Measured properties

[measured] Pu2C3: melting point = 2320 K
[measured] Kr (Fm-3m, fcc): melting point = 117 K
[measured] NaPO3: melting point = 890 K
[measured] Al2O3: melting point = 2370 K
[measured] Cr2O3: melting point = 2600 K
[measured] XeO4 (solid): melting point = 237 K
[measured] Ne (fcc): melting point = 25 K
[measured] (HfO)2P2O7 (congruent): melting point = 2420 K
[measured] Eu2O3: melting point = 2510 K
[measured] In2S3: melting point = 1360 K
[measured] I2: melting point = 387 K
[measured] P4S3 (B): melting point = 446 K